Experimental results

[lab-measured] La(NH2)3: monoclinic angle β = 106.5 °
[lab-measured] Cu3TlSe2 (Ag3CsS2 type): monoclinic angle β = 111.7 °
[lab-measured] SbFe2(SiO4)2(OH) (chapmanite): monoclinic angle β = 100.67 °
[lab-measured] NaVBP2O7(OH)3 (monoclinic): monoclinic angle β = 116.55 °
[lab-measured] Pu (β, monoclinic): monoclinic angle β = 92.54 °
[lab-measured] OsSbTe (arsenopyrite type, 298 K): monoclinic angle β = 113.1 °
[lab-measured] XeF4 (monoclinic): monoclinic angle β = 99.6 °
[lab-measured] Ni50.7Mn33.4In15.6V0.3 (powder, martensite, modulated monoclinic, basic cell of modulated structure, 270 K): monoclinic angle β = 92.11 °
[lab-measured] NH4Gd(SO4)2(H2O)4: monoclinic angle β = 96.75 °
[lab-measured] CuHo3.33Pb1.5Se7 (monoclinic): monoclinic angle β = 104.58 °
[lab-measured] Ca2P2O7(H2O)4: monoclinic angle β = 109.54 °
[lab-measured] As2S3 (orpiment, mP20): monoclinic angle β = 109.9 °